As measured, CsCl0.5Br0.5 (Fm-3m, Fm3m (rock-salt), 833 K) is found to have a unit cell of a = 7.15 Å.

Cu0.9881Ti0.0119 (Fm-3m, A1 (fcc)) was studied experimentally, and its unit cell equals a = 3.62 Å.

As measured, Pb2Mn2Si2O9 (kentrolite) is found to have a unit cell of a = 6.96 Å, b = 11.02 Å, c = 9.96 Å.

As measured, PdO (P42/mmc, tetragonal) is found to have a unit cell of a = 3.04 Å, c = 5.33 Å.

Ga0.23In0.77P (polycrystal, 300 K) was studied experimentally, and its unit cell equals a = 5.78 Å.

As measured, Be (hcp) is found to have a unit cell of a = 2.28 Å, c = 3.57 Å.

As measured, Cs2CuCl4(H2O)2 is found to have a unit cell of a = 7.92 Å, c = 8.24 Å.

As measured, Ca0.49Mn0.50Mg0.01CO3 (kutnahorite, natural, disordered Ca-Mn distribution) is found to have a unit cell of a = 4.87 Å, c = 16.35 Å.

As measured, Bi2Sr2CuO6 (film, n=1 (2201), c-axis oriented MBE film, nominal composition, oxygen content not determined) is found to have a unit cell of c = 24.6 Å.

As measured, MoP (P-6m2, hexagonal) is found to have a unit cell of a = 3.22 Å, c = 3.19 Å.

PuBe13 (Fm-3c, polycrystal, NaZn13 type) was studied experimentally, and its unit cell equals a = 10.27 Å.

As measured, GaN is found to have a unit cell of a = 3.18 Å, c = 5.16 Å.